Measurements on In (bct, 77 K) yield an elastic constant C33 of 50.8 GPa. Measurements on S (α) yield an elastic constant C33 of 18.3 GPa. By experiment, one obtains for (NH4)2BeF4 (190 K) an elastic constant C33 of 33.77 GPa. By experiment, one obtains for Ag3SbS3 (R3c, pyrargyrite) an elastic constant C33 of 35.6 GPa. By experiment, one obtains for ZnS (P63mc, α (B4), 298 K) an elastic constant C33 of 139.6 GPa. By experiment, one obtains for LiNbO3 (298 K) an elastic constant C33 of 242 GPa. By experiment, one obtains for Sb (trigonal, 293 K) an elastic constant C33 of 42.7 GPa. By experiment, one obtains for CaWO4 (tetragonal, 298 K) an elastic constant C33 of 127 GPa. Measurements on CaMgSi2O6 (diopside) yield an elastic constant C33 of 238 GPa. Measurements on In (bct, 300 K) yield an elastic constant C33 of 45.3 GPa. Measurements on GaN (P63mc, film, wurtzite, 298 K) yield an elastic constant C33 of 381 GPa. Measurements on Pb0.988(Ti0.48Zr0.52)0.976Nb0.024O3 (ceramic, poled ceramic, constant field) yield an elastic constant C33 of 111 GPa.